Experimental results

Experiment gives Y0.9La0.1PO4(H2O)2 (churchite) a density of 3.27 g/cm³. Experiment gives Co(NH3)5Cl3 (298 K) a density of 1.819 g/cm³. Experiments find that PbMoSeO6 (triclinic, calculated from X-ray cell) has a density of 6.071 g/cm³. Experiments find that Cu2SiS3 (high-temperature phase) has a density of 3.81 g/cm³. Experiment gives Na (β, bcc, 293 K) a density of 0.97 g/cm³. Experiments find that MgAl(SO4)2F(H2O)18 (wilcoxite, calculated from X-ray cell) has a density of 1.67 g/cm³. Experiments find that Ti3AlC2 (P63/mmc, hexagonal) has a density of 4.25 g/cm³. Experiments find that Lu has a density of 9.94 g/cm³. Experiments find that Al2O3 (whiskers) has a density of 3.96 g/cm³. Experiment gives CsI (Pm-3m, CsCl type, X-ray density) a density of 4.529 g/cm³. Experiments find that BaCO3 (288 K) has a density of 4.3 g/cm³. Experiments find that Cu5FeS4 (metastable bornite (cubic), 298 K) has a density of 5.091 g/cm³. Experiment gives Mn (one allotrope, not named, 293 K) a density of 7.4 g/cm³. Experiments find that Sn (white) has a density of 7.265 g/cm³. Experiment gives BeAl2O4 (chrysoberyl) a density of 3.71 g/cm³. Experiments find that Se (β, hexagonal) has a density of 4.8 g/cm³. Experiment gives CuTeO3(H2O) (Pmma, graemite) a density of 4.13 g/cm³. Experiment gives Cu2Ag2Sr6Ge4S16 (cubic, calculated from X-ray cell) a density of 4.021 g/cm³. Experiments find that BaO has a density of 5.992 g/cm³. Experiments find that Ba0.5Al3(SO4)2(OH)6 (R-3m, walthierite) has a density of 3.02 g/cm³. Experiments find that Mg(OH)2 (trigonal) has a density of 2.38 g/cm³. Experiments find that Fe3O4 (magnetite, given as specific gravity) has a density of 5.2 g/cm³. Experiment gives Ca(OH)2 (hexagonal) a density of 2.2 g/cm³. Experiment gives Mg3(AsO4)2(H2O)8 (hoernesite, natural, Fiano) a density of 2.57 g/cm³.